Reported measurements

formula	volume thermal expansion coefficient (measured) [10⁻⁶/K]
Au (293 K)	43.2
Cu2O (Cu2O type, 293 K)	5.7
NaCl (fcc, 300 K)	117
FeS2 (pyrite)	26.2
CsBSi5O12 (Ama2, powder, CAS zeolite type, orthorhombic, 623 K)	39
NaCl (approximate)	120
Yb (297 K)	78.9
Fe2Al4Si5O18 (Fe-cordierite, unit-cell expansion, mean over range, 297 to 648 K)	13
CaMg0.7Al0.6Si1.7O6 (C2/c, clinopyroxene)	27.8
Zr (0.005 at.% Hf)	17.68
Ca3Fe2(SiO4)3 (garnet (andradite), 1073 K)	29
LiI (Fm-3m, NaCl type, 298 K)	177
C (diamond, 301 to 378 K)	4.36
Fe2SiO4 (Pnma, fayalite, 293 to 1173 K)	31.9
Pb0.4Bi0.6Ti0.4Fe0.6O3 (tetragonal perovskite, 298 to 773 K)	-39.2
Fe (three times linear coefficient)	36
CaF2	57
Ca5(PO4)3F (apatite, 298 to 1100 K)	33.4
NaBr (mean over range printed as 0-79 C)	119
LiF	98
K (298 K)	249
MgCO3 (R-3c, magnesite, 298 K)	31.93
CaMg(CO3)2 (dolomite, 298 K)	32.8
Na (solid at melting point)	220
Ba (three times linear coefficient)	54
C (diamond)	2.91
ZnFe2O4 (Fd-3m, powder, spinel, 298 to 1100 K)	27.5
LiCl (298 K)	122
Fe (solid at melting point, 1809 K)	69.5
Na0.59K0.41AlSiO4 (nepheline, 673 K)	51
SiC (298 K)	11.1
MgSiO3 (enstatite, 293 to 673 K)	27.7